Experimental results

compound & method & cohesive energy [eV per atom] \\
\hline
CsCl (Pm-3m, CsCl structure) & experiment & 3.23 \\
Sc (0 K) & experiment & 4.01 \\